Reported measurements

As measured, Mg (hcp) is found to have a cohesive energy of 1.5 eV per atom. As measured, Fe2O3 is found to have a cohesive energy of 5 eV per atom. Br (solid, heat of atomization of the solid at its melting point) was studied experimentally, and its cohesive energy equals 1.2 eV per atom. WCl4 was studied experimentally, and its cohesive energy equals 3.8 eV per atom. As measured, Th is found to have a cohesive energy of 5.9 eV per atom. As measured, P (heat of sublimation at 298 K, 298 K) is found to have a cohesive energy of 3.3 eV per atom. K (sublimation energy) was studied experimentally, and its cohesive energy equals 0.94 eV per atom. As measured, N (solid, heat of atomization of solid at melting point) is found to have a cohesive energy of 4.9 eV per atom.